YCo4B (P6/mmm, CeCo4B type) | measured | magnetic order ferromagnetic
NdMn2 (P63/mmc, powder, C14 Laves) | measured | magnetic order antiferromagnetic